Reported measurements

- W (473 K): thermal conductivity (lab-measured) 142 W/(m K)
- MgAl2O4 (ceramic): thermal conductivity (lab-measured) 15 W/(m K)
- Hg (solid, 4.75 K): thermal conductivity (lab-measured) 113 W/(m K)
- Pd (99.5% purity, 298 K): thermal conductivity (lab-measured) 71 W/(m K)
- TiC (ceramic, 1373 K): thermal conductivity (lab-measured) 40 W/(m K)
- BN (pyrolytic, parallel to layers, 95.6% dense, in the basal plane, 200 K): thermal conductivity (lab-measured) 480 W/(m K)
- HfN (typical recommended value, 773 K): thermal conductivity (lab-measured) 16 W/(m K)
- AlN (P63mc, ceramic, wurtzite, approximate, highest value measured on ceramics, 298 K): thermal conductivity (lab-measured) 260 W/(m K)
- Ce (polycrystal, 173.2 K): thermal conductivity (lab-measured) 8 W/(m K)
- Al2O3 (R-3c, ceramic, corundum, 1273 K): thermal conductivity (lab-measured) 6.3 W/(m K)
- Hf0.75Zr0.25NiSn0.99Sb0.01 (polycrystal, half-Heusler, lattice part, nanostructured, 200-300 nm grains, approximate, 298 K): thermal conductivity (lab-measured) 3.5 W/(m K)
- Mg (600 K): thermal conductivity (lab-measured) 149 W/(m K)
- ZrC (278 K): thermal conductivity (lab-measured) 21 W/(m K)
- B2O3 (amorphous, 20 K): thermal conductivity (lab-measured) 0.15 W/(m K)
- Pd (293 K): thermal conductivity (lab-measured) 74 W/(m K)
- Ta (1800 K): thermal conductivity (lab-measured) 63 W/(m K)
- W2B5 (approximate value, 293 K): thermal conductivity (lab-measured) 52 W/(m K)
- Sb2Te3 (film, lattice part, electronic part subtracted by Wiedemann-Franz law, co-evaporated film, 300 K): thermal conductivity (lab-measured) 1.4 W/(m K)
- AgCl (cubic, 250 K): thermal conductivity (lab-measured) 1.2 W/(m K)
- H2O (ice Ih, 213.15 K): thermal conductivity (lab-measured) 2.9 W/(m K)
- Al2O3 (sapphire, 0.1 wt% Ti-doped): thermal conductivity (lab-measured) 28 W/(m K)
- Au (600 K): thermal conductivity (lab-measured) 296 W/(m K)
- LiCaAlF6 (colquiriite, Cr-doped laser crystal): thermal conductivity (lab-measured) 5.1 W/(m K)
- Sn (superconducting state, typical, depends on purity, 0.2 K): thermal conductivity (lab-measured) 0.4 W/(m K)